Experimental results

compound, source, resistivity [μΩ cm]
Co (273 K), measured, 7.25
"Cu (conductivity, conductor-grade wire, 293 K)", measured, 1.79
Cr7C3 (293 K), measured, 107
"Hf (polycrystal, α, iodide-process Hf, up to 1.5% Zr, 800 K)", measured, 101.9
"Au0.087Pd0.913 (15 wt% Au, 350 K)", measured, 17.8
"Gd (P63/mmc, α, in the basal plane, 298 K)", measured, 135.1
"Al (99.5% pure, 300 K)", measured, 2.9
Fe, measured, 9.7087
"TiN (film, sputtered with ion bombardment at 500 C, 298 K)", measured, 26
Ag0.397Pd0.603 (100 K), measured, 40.8
Sn (298 K), measured, 11.1
"Cu (pure, annealed, 773 K)", measured, 5.08
W2C, measured, 76
"Cu (approximate value, technical metal, 293 K)", measured, 1.786
"Ni (fcc, pure nickel, derived from samples of different purity, 100 K)", measured, 1.02
"Ni2Si (orthorhombic, approximate)", measured, 25